Mg (polycrystal, stir cast, 0.11 vol.% porosity) | experimental | density 1.738 g/cm³
CuO (tenorite, given as specific gravity) | experimental | density 6.45 g/cm³
Rb2O | experimental | density 4 g/cm³
Ni24Pd56P20 (amorphous) | experimental | density 9.97 g/cm³
CaCO3(H2O) (hydrocalcite) | experimental | density 2.42 g/cm³
Ca3Al2(SiO4)3 (Ia-3d, garnet, natural hessonite with Fe and Mn, specific gravity) | experimental | density 3.65 g/cm³
Ni (99.5% pure) | experimental | density 8.85 g/cm³
Mg3Sb2 (hexagonal, 298 K) | experimental | density 4.088 g/cm³
Nd (293 K) | experimental | density 6.994 g/cm³
Li2S2O6(H2O)2 | experimental | density 2.158 g/cm³
LaS2 (cubic) | experimental | density 4.83 g/cm³
AgO | experimental | density 7.4 g/cm³
Cu0.7Zn0.3 (brass, 70 Cu 30 Zn) | experimental | density 8.6 g/cm³
Fe0.6Al0.4 | experimental | density 6.06 g/cm³
Th2Se5 (P42/nmc, tetragonal, directly measured, not X-ray) | experimental | density 8.21 g/cm³
CaWO4 (scheelite, listed as specific gravity) | experimental | density 6.1 g/cm³
Er (298 K) | experimental | density 9.01 g/cm³
Pr (α, hcp, 293 K) | experimental | density 6.77 g/cm³
FeCl2(H2O)2 | experimental | density 2.35 g/cm³
Sb4O5Cl2 | experimental | density 5 g/cm³
Na2B4O7(H2O)10 (85 K) | experimental | density 1.7284 g/cm³
B(OH)3 (sassolite, given as specific gravity) | experimental | density 1.48 g/cm³
Ca7(PO4)2(SiO4)2 (nagelschmidtite) | experimental | density 3.065 g/cm³
Cu0.53Ni0.47 (300 K) | experimental | density 8.9 g/cm³